Experiments find that LiBF4 (B 1s, for B) has a core-level binding energy of 196.5 eV.
Experiments find that FeOOH (film, 1s, component in mixed corrosion film on steel, for O) has a core-level binding energy of 531.5 eV.
Experiment gives Al2O3 (film, 2s, oxide layer on Al, for Al) a core-level binding energy of 120.4 eV.
Experiments find that LiNi0.78Co0.1Mn0.1Cr0.02O2 (2p3/2, fitted Cr6+ component, C 1s = 284.6 eV, for Cr) has a core-level binding energy of 578.2 eV.
Experiments find that ZnO (P63mc, powder, wurtzite, 2p3/2, for Zn) has a core-level binding energy of 1022 eV.
Experiment gives Zn0.96Mn0.04O (P63mc, polycrystal, wurtzite, 2p3/2, Mn3+ component, for Mn) a core-level binding energy of 642.6 eV.
Experiments find that Cu0.1Pd0.9 (2p1/2, for Cu) has a core-level binding energy of 951.2 eV.
Experiment gives Cu2ZnSnS4 (film, 2p1/2, PLD film, annealed, for Cu) a core-level binding energy of 953 eV.
Experiments find that MnO (2p1/2, for Mn) has a core-level binding energy of 652.2 eV.
Experiment gives In2S3 (film, β, 2p, for S) a core-level binding energy of 162.5 eV.
Experiments find that Pr (4d, spin-orbit pair not separated, for Pr) has a core-level binding energy of 115.1 eV.
Experiments find that Ni (3s1/2, for Ni) has a core-level binding energy of 112 eV.
Experiment gives PdCl2 (Pd 3d5/2, referenced to Pd metal at 335.5 eV, for Pd) a core-level binding energy of 338.2 eV.
Experiments find that Ge (3d, bulk component, for Ge) has a core-level binding energy of 28.96 eV.
Experiments find that LaFeO3 (ceramic, Fe 2p3/2, sintered in air, for Fe) has a core-level binding energy of 710.4 eV.
Experiment gives Er (4d, doublet not resolved, for Er) a core-level binding energy of 167.6 eV.